formula	unit cell (experimental)
Bi2WO6	a = 5.458 Å, b = 5.438 Å